Experimental results

Ni3Pt (cP4) by measurement -> unit cell a = 3.67 Å